formula & method & density [g/cm³] \\
\hline
Cu (approximate value) & experiment & 8.9 \\
Ru (near STP) & experiment & 12 \\